When Ni50Mn20Fe5Ga25 (martensite, at 9 T, nominal composition, 10 K) is measured, the saturation moment per atom is 0.99 μB.
When Fe3Pt (Pm-3m, Cu3Au (L1_2) type, ordered, extrapolated to 0 K, 0 K) is measured, the saturation moment per atom is 2.2 μB.
Researchers measured GdFe2Ni2B (in 8 T, 4.2 K) and found that its saturation moment per atom is 0.57 μB.
Researchers measured Ni2Mn1.4In0.44Si0.16 (at 5 T, martensitic state, 5 K) and found that its saturation moment per atom is 0.49 μB.
When Ni0.9654Rh0.0346 (from spontaneous magnetization) is measured, the saturation moment per atom is 0.64 μB.
When GdAl1.76Ni0.24 is measured, the saturation moment per atom is 2.4 μB.
Researchers measured Ni0.8Zn0.2Fe2O4 (spinel) and found that its saturation moment per atom is 0.51 μB.
Researchers measured LaCo13 (Fm-3c, NaZn13 type) and found that its saturation moment per atom is 1.5 μB.
When YFe10V2 (I4/mmm, ThMn12 type, 4.2 K) is measured, the saturation moment per atom is 1.3 μB.
When GdNi2 (crystalline compound, 4.2 K) is measured, the saturation moment per atom is 2.4 μB.
When Nd2Fe14BH3.2 (at 1.25 T, 4.2 K) is measured, the saturation moment per atom is 1.7 μB.
Researchers measured Mg1.1Fe1.8Ti0.1O4 (Fd-3m, polycrystal, spinel, quenched from 1200 C) and found that its saturation moment per atom is 0.29 μB.
Researchers measured MnBi and found that its saturation moment per atom is 1.9 μB.
When Co (P63/mmc, hcp α, low-temperature saturation) is measured, the saturation moment per atom is 1.7 μB.
When Na5Co3F14 (powder, extrapolated to 0 K) is measured, the saturation moment per atom is 0.14 μB.
When Lu2V2O7 (Fd-3m, pyrochlore, 4.2 K) is measured, the saturation moment per atom is 0.17 μB.
When NdFe10W2 (I4/mmm, ThMn12 type, 293 K) is measured, the saturation moment per atom is 1.1 μB.
When YFe1.2Mn0.8 (extrapolated to 0 K from 80 K) is measured, the saturation moment per atom is 0.4 μB.
When Sr1.25La0.5Ba0.25FeMoO6 (Fm-3m, polycrystal, cubic double perovskite, 19.2% Fe/Mo antisite disorder) is measured, the saturation moment per atom is 0.21 μB.
When NiFeAlO4 (slowly cooled from 1400 C) is measured, the saturation moment per atom is 0.081 μB.
Researchers measured Co0.844P0.156 (amorphous, per Co atom, extrapolated to 0 K, 0 K) and found that its saturation moment per atom is 0.54 μB.
When Fe3Ge (Pm-3m, cubic L1_2 (ε1), 0 K) is measured, the saturation moment per atom is 1.6 μB.
When CuFe2O4 (inverse spinel) is measured, the saturation moment per atom is 0.19 μB.
When Fe0.2Co0.8 (extrapolated to 0 K) is measured, the saturation moment per atom is 1.9 μB.